Experimental results

- NiZr2 (I4/mcm, CuAl2 (C16) type): elastic constant C11 (measured) 159 GPa
- BaF2 (300 K): elastic constant C11 (measured) 90 GPa
- CsBr (isothermal, converted from adiabatic, 300 K): elastic constant C11 (measured) 29.69 GPa
- H2O (ice): elastic constant C11 (measured) 13.33 GPa
- GaAs (F-43m, cubic ZnS structure): elastic constant C11 (measured) 118.1 GPa
- Ta (773 K): elastic constant C11 (measured) 249.55 GPa
- CdTe (F-43m, zinc blende): elastic constant C11 (measured) 53.3 GPa
- CeIrIn5 (295 K): elastic constant C11 (measured) 153.1 GPa
- Ni (demagnetised, 298 K): elastic constant C11 (measured) 250 GPa
- Be (hexagonal, 298 K): elastic constant C11 (measured) 292 GPa
- Ru (P63/mmc, hcp, 300 K): elastic constant C11 (measured) 563 GPa
- KCl (898 K): elastic constant C11 (measured) 22.34 GPa
- GaAs (F-43m, zincblende, 77 K): elastic constant C11 (measured) 122.1 GPa
- BeO (hexagonal, 298 K): elastic constant C11 (measured) 470 GPa
- Co (P63/mmc, ε, hcp): elastic constant C11 (measured) 295 GPa
- KH2AsO4 (tetragonal): elastic constant C11 (measured) 64.8 GPa
- CsBr (isothermal, converted from adiabatic, 77 K): elastic constant C11 (measured) 33 GPa
- Gd (hexagonal, 298 K): elastic constant C11 (measured) 67.8 GPa
- MgO (Fm-3m, rocksalt): elastic constant C11 (measured) 294 GPa
- H2O (ice, 268 K): elastic constant C11 (measured) 13.8 GPa
- KI (Fm-3m, NaCl structure, adiabatic, 298 K): elastic constant C11 (measured) 26.8 GPa
- Fe (300 K): elastic constant C11 (measured) 233.1 GPa
- Fe3O4 (Fd-3m, magnetite, inverse spinel): elastic constant C11 (measured) 260.5 GPa
- LiH (Fm-3m, B1, 298 K): elastic constant C11 (measured) 67.2 GPa
- MgGa2O4 (spinel, 295 K): elastic constant C11 (measured) 280.2 GPa
- Mo (Im-3m, bcc, 298 K): elastic constant C11 (measured) 440.8 GPa
- CaWO4 (293 K): elastic constant C11 (measured) 143 GPa
- MgCO3 (magnesite, 298 K): elastic constant C11 (measured) 259 GPa
- NaI: elastic constant C11 (measured) 30.35 GPa
- Ag0.9683Sn0.0317 (298 K): elastic constant C11 (measured) 121 GPa
- SrMoO4 (tetragonal): elastic constant C11 (measured) 115.4 GPa
- Lu (P63/mmc, hcp): elastic constant C11 (measured) 86.2 GPa